Measured properties

[lab-measured] HgBa2CaCu2O6.31 (Hg1212, onset): superconducting temperature = 98 K
[lab-measured] YC2: superconducting temperature = 3.88 K
[lab-measured] Bi1.64Pb0.36Sr2CaCu2O8 (powder, Bi-2212, onset of shielding, Ar-annealed): superconducting temperature = 102 K
[lab-measured] Nb0.83Sb0.17 (Pm-3n, A15): superconducting temperature = 2 K